Values from experiment

| composition | bulk modulus [GPa], experimental |
|---|---|
| Dy2O3 (Ia-3, polycrystal, Mn2O3 type, adiabatic, 298 K) | 151 |
| Al2O3 (R-3c, corundum) | 252 |
| InP (F-43m, zincblende, derived from measured elastic constants, 300 K) | 71 |
| Nb (isothermal) | 171 |
| Co2SiO4 (olivine, adiabatic, Hill average of single-crystal constants, 298 K) | 148 |
| Al (approximate typical value) | 70 |
| Al63Cu24Fe13 (powder, icosahedral quasicrystal, Murnaghan EOS fit, 298 K) | 114 |
| TaC (isothermal, 298 K) | 330 |